Ti3O5 (monoclinic, 0 K) | measured | cohesive energy 6.5978 eV per atom
Ti (heat of sublimation) | measured | cohesive energy 4.9 eV per atom
ZnO | measured | cohesive energy 3.78 eV per atom
NiBr2 | measured | cohesive energy 2.97 eV per atom
V (bcc) | measured | cohesive energy 5.31 eV per atom
W (0 K) | measured | cohesive energy 8.56 eV per atom
Ir (sublimation enthalpy to monatomic gas, 298 K) | measured | cohesive energy 7.11 eV per atom
Cd (P63/mmc, hcp) | measured | cohesive energy 1.17 eV per atom